Measured properties

Measurements on Bi (near room temperature) yield a thermal conductivity of 7.86 W/(m K).

By experiment, one obtains for MgO (cubic, 298 K) a thermal conductivity of 61 W/(m K).

By experiment, one obtains for Bi (298 K) a thermal conductivity of 7.4 W/(m K).

Measurements on La3S4 (300 K) yield a thermal conductivity of 2.5 W/(m K).